Reported measurements

Lu (0 K) was studied experimentally, and its cohesive energy equals 427.8 kJ/mol.